Values from experiment

compound & method & highest zone-centre phonon [THz] \\
\hline
Mg (P63/mmc, hcp, Γ3+ mode, from force-constant fit to measured phonon data, 290 K) & experiment & 7.2 \\